Experimental results

[measured] CoCr2O4 (spinel, 4 K): saturation moment per atom = 0.0257 μB
[measured] Fe0.977Sn0.023 (extrapolated to 0 K): saturation moment per atom = 2.18 μB
[measured] Ba3Ni2Fe24O41 (Z-type hexagonal ferrite, 0 K): saturation moment per atom = 0.351 μB
[measured] GdCo2Fe2B: saturation moment per atom = 0.2 μB